## FeOOH (goethite (α), weak ferromagnetism (defect moment) of an antiferromagnet, approximate)
Measured results
saturation magnetisation: 0.0025 T

## BaFe12O19 (P63/mmc, film, magnetoplumbite, approximate, PLD film on MgO/AlN/SiC)
Measured results
saturation magnetisation: 0.42 T

## Fe
Measured results
saturation magnetisation: 2.178 T

## CrO2 (77 K)
Measured results
saturation magnetisation: 0.804 T

## Y2.5Gd0.5Fe4GaO12 (film, garnet, LPE film on GGG, nominal composition, 298 K)
Measured results
saturation magnetisation: 0.0226 T

## Ni0.3Zn0.7Fe2O4 (ceramic, spinel)
Measured results
saturation magnetisation: 0.4 T

## BaCo1.2Ti1.2Fe9.6O19 (ceramic, M-type hexaferrite, sintered with 3 wt% Bi2O3 and 1.00 wt% Nb2O5, 5.87% porosity)
Measured results
saturation magnetisation: 0.27846 T

## Fe (crystalline, 0 K)
Measured results
saturation magnetisation: 2.18 T

## Zn0.98Mn0.02O (film, nominal 2 at.% Mn, on sapphire, grown without oxygen background, in the basal plane, 300 K)
Measured results
saturation magnetisation: 0.00185 T

## Co (P63/mmc, α, 273 K)
Measured results
saturation magnetisation: 1.815 T

## Sr0.8La0.2Fe11.8Co0.2O19 (ceramic, M-type hexaferrite, La-Co-substituted, approximate, crystallites aligned along c, along c)
Measured results
saturation magnetisation: 0.45 T

## Fe3C (293 K)
Measured results
saturation magnetisation: 1.24 T

## SrFe12O19 (P63/mmc, magnetoplumbite (M-type), 298 K)
Measured results
saturation magnetisation: 0.478 T

## Fe0.513Co0.487 (50 mass% Co)
Measured results
saturation magnetisation: 2.46 T

## NiMn0.02Fe1.35Al0.65O4 (polycrystal, corrected to X-ray density, 298 K)
Measured results
saturation magnetisation: 0.0465 T

## In1.88Cr0.12O3 (Ia-3, film, bixbyite, nominal 6% Cr-doped In2O3, pulsed laser deposited on Si, oxygen-deficient)
Measured results
saturation magnetisation: 0.049 T